## Fe3Al (Fm-3m, DO3, 298 K)
Measured results
unit cell: a = 5.789 Å

## TiN (Fm-3m, rock-salt (NaCl type), 298 K)
Measured results
unit cell: a = 4.241 Å